Experimental results

[lab-measured] Al2O3 (commercial packaging insulator): breakdown field = 150 kV/cm
[lab-measured] Al2O3 (R-3c, ceramic, α, 99.5% pure, 3.87 g/cm3, 60 Hz AC rms, 0.02 cm thick): breakdown field = 330.7 kV/cm